Q: What density has been measured for K2UO2(SO4)2(H2O)2 (Pnma)?
A: 3.33 g/cm³.

Q: What density has been measured for MgPdCl6(H2O)6?
A: 2.12 g/cm³.

Q: What density has been measured for Br2(H2O)8 (solid, 298 K)?
A: 1.49 g/cm³.

Task: give the experimental result for K2CdSnS4 (monoclinic).
Answer: density 3.209 g/cm³